Values from experiment

As measured, CeC2 (I4/mmm, polycrystal, CaC2 type, hot-pressed, 3-20% porosity, 293 K) is found to have a resistivity of 60 μΩ cm.
As measured, Mg (wire) is found to have a resistivity of 4.6 μΩ cm.
As measured, Co (573 K) is found to have a resistivity of 20 μΩ cm.
W (80 K) was studied experimentally, and its resistivity equals 0.61 μΩ cm.
Cu (cable conductor grade, 293 K) was studied experimentally, and its resistivity equals 1.7 μΩ cm.
Pt (99.999% pure, annealed, residual resistivity ratio 100, 1100 K) was studied experimentally, and its resistivity equals 38 μΩ cm.
Cr (wrought metal, 293 K) was studied experimentally, and its resistivity equals 13 μΩ cm.
Pd0.603Ag0.397 (40 wt% Ag alloy) was studied experimentally, and its resistivity equals 42 μΩ cm.
As measured, Al (conductivity, soft (annealed), 293 K) is found to have a resistivity of 2.8 μΩ cm.
Mo (commercially pure, 298 K) was studied experimentally, and its resistivity equals 5.2 μΩ cm.
As measured, FeCo (V-free equiatomic alloy, 298 K) is found to have a resistivity of 7 μΩ cm.
As measured, Cu0.381Ni0.619 (alloy, composition converted from wt%, 300 K) is found to have a resistivity of 48 μΩ cm.
Pb (fcc) was studied experimentally, and its resistivity equals 19 μΩ cm.
Cu (given as conductivity, 273 K) was studied experimentally, and its resistivity equals 1.6 μΩ cm.
Al (approximate value, technical metal, 293 K) was studied experimentally, and its resistivity equals 2.9 μΩ cm.
Ga (along principal axis III of the resistivity tensor, along principal axis III, 273 K) was studied experimentally, and its resistivity equals 7.5 μΩ cm.
MnB (293 K) was studied experimentally, and its resistivity equals 57 μΩ cm.
As measured, IrO2 (P42/mnm, rutile, along [011], 298 K) is found to have a resistivity of 35 μΩ cm.
Mg (291 K) was studied experimentally, and its resistivity equals 4.8 μΩ cm.
As measured, Pt (1000 K) is found to have a resistivity of 35 μΩ cm.
As measured, Na0.296Pb0.704 (β, 373 K) is found to have a resistivity of 96 μΩ cm.
As measured, VN (Fm-3m, B1) is found to have a resistivity of 85 μΩ cm.
PbO2 (298 K) was studied experimentally, and its resistivity equals 91 μΩ cm.
Al (conductor-grade wire, 293 K) was studied experimentally, and its resistivity equals 2.8 μΩ cm.